composition, source, Néel temperature [K]
CeRh2Si2 (ambient pressure), measured, 39
La2CuO4, measured, 340
"ThMn2Ge2 (I4/mmm, tetragonal)", measured, 400
NiO (bulk), measured, 525
"MnPd (P4/mmm, CuAuI type)", measured, 810
CrOCl (Pmmn), measured, 13.5
"TbMn2 (Fd-3m, C15 Laves, approximate)", measured, 40
V1.92Cr0.08O3 (approximate), measured, 170
YbVO3 (perovskite), measured, 104
Fe3(PO4)O3 (R3m), measured, 175
"ErFe7.4Mn4.6 (I4/mmm, ThMn12 type, Mn-Mn order, coexists with ferromagnetic order, in 50 Oe)", measured, 176
"GdCu4Ag (F-43m, polycrystal, AuBe5 type)", measured, 9
"La1.875Ba0.125CuO4 (powder, approximate, onset of line broadening, c-axis-aligned powder)", measured, 40
Eu (cubic), measured, 91
"Pr0.64Ca0.36MnO3 (Pnma, approximate)", measured, 140
"CoFeF5(H2O)2 (magnetic ordering temperature, printed as T_N)", measured, 27
"ErFeO3 (perovskite, ordering of Er moments only; Fe orders far higher, for Er)", measured, 4.3
"CeMg (Pm-3m, CsCl type)", measured, 19.5
"SrFeO3 (perovskite, onset of helical (screw) order)", measured, 134
"Ce (β, hexagonal sites)", measured, 13.7
RbFeCl3(H2O)2, measured, 11.96
"CsNiF3 (hexagonal, three-dimensional long-range order of ferromagnetic chains)", measured, 2.66
ErAl (orthorhombic), measured, 10
Gd0.7La0.3, measured, 120